Experimental results

composition & method & superconducting temperature [K] \\
\hline
EuFBiS2 & experiment & 0.3 \\
Ba2Ca3Cu4O8CO3 (film, onset, PLD film) & experiment & 110 \\